| Compound | Band gap (eV) |
|---|---|
| palladium phosphide sulfide (PdPS) | 1.4 |
| Ce₃PdIn₁₁ | 0 |
| palladium (Pd) | 0 |
| La₃Pd₄Ge₄ | 0 |
| PdSSe | 0.65 |
| CePd₂In | 0 |